Laboratory data

PbS (cubic, 298 K) | lab-measured | heat capacity 49.8 J/(mol K)
NaClO3 (298.15 K) | lab-measured | heat capacity 105 J/(mol K)
PuF3 (242Pu isotope, 298.15 K) | lab-measured | heat capacity 92.64 J/(mol K)
Au (mean over range, 291 to 372 K) | lab-measured | heat capacity 25 J/(mol K)